Values from experiment

compound, source, unit cell
"(NH4)2OsBr6 (Fm-3m, cubic)", experimental, a = 10.398 Å
"ReSi2 (I4/mmm, MoSi2 type)", experimental, a = 3.12 Å
"(NH4)2SiF6 (P-3m1, bararite)", experimental, "a = 5.76 Å, c = 4.77 Å"
"PrNi4B (P6/mmm, 298 K)", experimental, c = 6.951 Å
"BaTaO2N (Pm-3m, powder, cubic perovskite)", experimental, a = 4.112 Å
PI3 (P63), experimental, "a = 7.133 Å, c = 7.414 Å"
"W2FeB2 (P4/mbm, powder, ordered U3Si2 type, high-temperature form)", experimental, "a = 5.69 Å, c = 3.162 Å"
"Ni2P (as-cast multiphase sample, about 0.2 at.% Sn)", experimental, c = 3.391 Å
"V40Fe6Ti30Cr24 (Im-3m, bcc)", experimental, a = 3.041 Å
Pb10(VO4)6Cl2 (apatite), experimental, a = 10.32 Å
"CaTiO3 (perovskite, orthorhombic, Pnma setting, 298 K)", experimental, "a = 5.441 Å, b = 7.644 Å, c = 5.381 Å"
"Ba8Zn8Ge38 (clathrate type I, fast cooled, 298 K)", experimental, a = 10.75 Å
Li7SiPS8 (orthorhombic), experimental, "a = 13.348 Å, b = 7.97 Å, c = 6.134 Å"
"V3Se4 (Cr3S4 type, body-centred I2/m cell)", experimental, "a = 6.17 Å, b = 3.44 Å, c = 11.86 Å"
Nb6Cl10.8I3.2 (Pa-3), experimental, a = 12.72 Å
Ti2TlC (211 MAX phase), experimental, "a = 3.15 Å, c = 13.98 Å"
"Ca2SiO4 (P63/mmc, powder, α, 1818 K)", experimental, "a = 5.532 Å, c = 7.327 Å"
C60 (2D tetragonal polymer), experimental, "a = 9.082 Å, c = 14.99 Å"
Cs2Pt3S4 (orthorhombic Cs2Pt3S4 type), experimental, "a = 10.86 Å, b = 13.6 Å, c = 6.39 Å"
FeO (face-centered cubic), experimental, a = 4.28 Å
"MnO (fcc, 298 K)", experimental, a = 4.449 Å
"GaN (P63mc, film, 1e+17 carriers per cm³, wurtzite, n-type, strained homoepitaxial layer, along c, 298 K)", experimental, c = 5.184 Å
"H12Al12Si36O96 (zeolite Rho, dehydrated)", experimental, a = 14.982 Å
YbOBr, experimental, "a = 3.78 Å, c = 8.362 Å"
NdCrO3 (orthorhombic Pbnm), experimental, "a = 5.411 Å, b = 5.471 Å, c = 7.702 Å"
CaSr(VO3)2(OH)2(H2O) (metadelrioite), experimental, "a = 7.343 Å, b = 8.382 Å, c = 5.117 Å"
"Na2BeF4 (γ, olivine type)", experimental, "a = 10.925 Å, b = 6.572 Å, c = 4.896 Å"
TlPb4Sb7As2S18 (boscardinite), experimental, b = 8.761 Å
"BaPt5 (P6/mmm, CaCu5 type)", experimental, "a = 5.505 Å, c = 4.337 Å"
"RuPSe (arsenopyrite type, 298 K)", experimental, b = 5.92 Å
"PtS2 (P-3m1, powder, Cd(OH)2 type, 293 K)", experimental, "a = 3.543 Å, c = 5.039 Å"
"TiAl (P4/mmm, L1_0)", experimental, "a = 3.99 Å, c = 4.07 Å"